Values from experiment

Al (400 K) | measured | linear thermal expansion coefficient 24 10⁻⁶/K
CdS (P63mc, wurtzite, average, along c) | measured | linear thermal expansion coefficient 2.5 10⁻⁶/K
Ir (100 K) | measured | linear thermal expansion coefficient 4.4 10⁻⁶/K
PbTh(VO4)2 (β, zircon type, tetragonal, along a, 298 K) | measured | linear thermal expansion coefficient 3 10⁻⁶/K
Be3Al2Si6O18 (P6/mcc, beryl, below 100 °C, in the basal plane) | measured | linear thermal expansion coefficient 3 10⁻⁶/K
SiO2 (quartz, in the basal plane, 800 K) | measured | linear thermal expansion coefficient 38 10⁻⁶/K
V (bcc, 273 to 373 K) | measured | linear thermal expansion coefficient 8 10⁻⁶/K
Si3N4 (hexagonal, 298 to 1273 K) | measured | linear thermal expansion coefficient 2.8 10⁻⁶/K
BaNdCo1.2Fe0.8O6 (double perovskite, oxygen-deficient (O6-delta), low-temperature range, 298 to 523 K) | measured | linear thermal expansion coefficient 18 10⁻⁶/K
Te (in the basal plane, 200 K) | measured | linear thermal expansion coefficient 28 10⁻⁶/K
Nb (1500 K) | measured | linear thermal expansion coefficient 9.3 10⁻⁶/K
Ta (800 K) | measured | linear thermal expansion coefficient 7.1 10⁻⁶/K
Ag (typical value, moderate temperatures) | measured | linear thermal expansion coefficient 20 10⁻⁶/K
Se (hexagonal, average over crystal axes, 300 K) | measured | linear thermal expansion coefficient 26 10⁻⁶/K
Ag3SbS3 (R3c, pyrargyrite, along c, 313 K) | measured | linear thermal expansion coefficient -1.2 10⁻⁶/K
SrTiO3 (Pm-3m, cubic perovskite) | measured | linear thermal expansion coefficient 9 10⁻⁶/K
AlN (ceramic, packaging ceramic) | measured | linear thermal expansion coefficient 4.6 10⁻⁶/K
Al2O3 (ceramic, 99% alumina, density 3.7 g/cm3, 298 K) | measured | linear thermal expansion coefficient 5.9 10⁻⁶/K
ZrBe13 (mean, 80-1200 F, 300 to 922 K) | measured | linear thermal expansion coefficient 14 10⁻⁶/K
Bi12SiO20 (cubic, 298 K) | measured | linear thermal expansion coefficient 12 10⁻⁶/K
LaN (90 to 700 K) | measured | linear thermal expansion coefficient 9 10⁻⁶/K
Nb2AsC (along a) | measured | linear thermal expansion coefficient 2.9 10⁻⁶/K
MgF2 (in the basal plane) | measured | linear thermal expansion coefficient 8.5 10⁻⁶/K
Zn (polycrystal, hot-rolled, across the rolling direction, 293 to 373 K) | measured | linear thermal expansion coefficient 23 10⁻⁶/K